According to lab measurements, MnTe2 (Pa-3, C2 (pyrite type)) has a unit cell of a = 6.94 Å.

In the laboratory, Pt7Mg (cubic) shows a unit cell of a = 7.824 Å.

According to lab measurements, Na2In2(PO3(OH))4(H2O) (triclinic) has a unit cell of a = 9.301 Å, b = 9.498 Å, c = 9.268 Å.

According to lab measurements, ZnCr2O4 (Fd-3m, spinel) has a unit cell of a = 8.3 Å.

According to lab measurements, K2ReCl6 (Fm-3m, K2PtCl6 type) has a unit cell of a = 9.861 Å.

According to lab measurements, YbFeB4 (YCrB4 type, 298 K) has a unit cell of b = 11.304 Å.

According to lab measurements, Ni50.4Mn27.2Ga22.5 (10M martensite, pseudo-tetragonal axes) has a unit cell of a = 5.99 Å, c = 5.62 Å.

According to lab measurements, (Sn0.58Bi0.42Se)1.157VSe2 (film, misfit layer) has a unit cell of c = 11.889 Å.